- Ba (Im-3m, A2, heat of sublimation at 298 K, 298 K): cohesive energy (lab-measured) 43.5 kcal/mol